Reported measurements

Task: give the experimental result for Fe80Si10B10 (amorphous, metallic glass).
Answer: Young's modulus 158 GPa

Q: What Young's modulus has been measured for Cu (electrolytic tough pitch, 298 K)?
A: 115 GPa.